Fe (from heat capacity near half the Debye temperature, calorimetric) by measurement -> Debye temperature 460 K
LuIn3 (Grüneisen-Bloch fit to resistivity, resistivity) by measurement -> Debye temperature 151 K
Zn (from T^3 range at low temperature, calorimetric) by measurement -> Debye temperature 327 K
Ni (bulk) by measurement -> Debye temperature 456 K
NiSe2 (low-temperature limit, near 0 K, calorimetric) by measurement -> Debye temperature 297 K
CdSe by measurement -> Debye temperature 230 K
V (Im-3m, bcc, from specific heat between θ/2 and θ, calorimetric) by measurement -> Debye temperature 380 K
Sn (β, tetragonal) by measurement -> Debye temperature 195 K
Zn (low-temperature limit, T^3 region, calorimetric) by measurement -> Debye temperature 303 K
GaP (F-43m, zincblende) by measurement -> Debye temperature 468 K
GaAs (calorimetric, 100 K) by measurement -> Debye temperature 353 K
HgTe (F-43m, zinc blende, elastic) by measurement -> Debye temperature 142 K